Measured properties

[lab-measured] K2MoO(O2)F4(H2O) (Mo to peroxo oxygen, for Mo-O): bond length = 1.93 Å
[lab-measured] Zn4O(BO2)6 (powder, boralite (sodalite type), oxygen at cage centre, for Zn-O): bond length = 1.982 Å
[lab-measured] SiO2 (Fd-3, dodecasil-3C, average distance, for Si-O): bond length = 1.566 Å
[lab-measured] USi2 (I41/amd, α, body-centered tetragonal, for U-Si): bond length = 3.03 Å
[lab-measured] Pt2Br6(NH3)4 (Immm, Pt-Br(1), bridging site half-occupied, disordered, for Pt-Br): bond length = 2.485 Å
[lab-measured] ICl (α, one of two inequivalent molecules, for I-Cl): bond length = 2.44 Å
[lab-measured] CuNCS (β, for Cu-S): bond length = 2.343 Å
[lab-measured] ScB2 (AlB2 type, for Sc-B): bond length = 2.53 Å
[lab-measured] KAsF6 (for As-F): bond length = 1.719 Å
[lab-measured] LuSBr (Pmmn, powder, FeOCl type, mean of 4 Lu-S distances, for Lu-S): bond length = 2.66 Å
[lab-measured] TiN (NaCl type, for Ti-N): bond length = 2.12 Å
[lab-measured] (NH4)2Cd(SO4)2(H2O)6 (P21/c, Tutton salt, shortest of three metal-water distances (M-O9), for Cd-O): bond length = 2.21 Å
[lab-measured] AgMo6S8 (rhombohedral, intracluster d1, longer Mo-Mo bond in Mo6 octahedron, for Mo-Mo): bond length = 2.804 Å
[lab-measured] EuPd3S4 (Pm-3n, powder, NaPt3O4 type, for Eu-S): bond length = 2.89 Å
[lab-measured] Ac (Fm-3m, fcc, for Ac-Ac, 298 K): bond length = 3.75 Å
[lab-measured] Nd2SeSiO4 (Pbcm, shortest Nd-O, Nd(2) site, for Nd-O): bond length = 2.456 Å